CsCuTeS₃ has a 2.15 eV band gap. Mo₆Te₆I₂ is a metal (Eg = 0 eV).